Values from experiment

CdIn2S4 (photovoltaic effect, 300 K) was studied experimentally, and its smallest direct gap equals 2.47 eV. As measured, Si (low temperature) is found to have a smallest direct gap of 3.45 eV. ZnSiP2 (298 K) was studied experimentally, and its smallest direct gap equals 2.96 eV. As measured, GaP (at zone centre, estimated for 0 K, 0 K) is found to have a smallest direct gap of 2.87 eV. As measured, Ga0.25Al0.75As (Schottky barrier photoresponse, 300 K) is found to have a smallest direct gap of 2.42 eV. AlP (F-43m, zincblende, optical, 4 K) was studied experimentally, and its smallest direct gap equals 3.63 eV. As measured, TlGaS2 (monoclinic, low temperature, exciton peak plus estimated exciton binding energy, exciton absorption) is found to have a smallest direct gap of 2.62 eV. As measured, Mo0.4W0.6Se2 (A exciton transition energy, exciton binding not added, piezoreflectance, 300 K) is found to have a smallest direct gap of 1.56 eV. FeSi2 was studied experimentally, and its smallest direct gap equals 0.83 eV. As measured, CdO is found to have a smallest direct gap of 2.3 eV. CdO (polycrystal, Burstein-shifted, degenerate n-type, 0.9-1.6e20 electrons per cm3, photocurrent quantum-yield spectra) was studied experimentally, and its smallest direct gap equals 2.29 eV. As measured, ReSi2 (film, phase may be ReSi1.75, optical absorption) is found to have a smallest direct gap of 0.36 eV.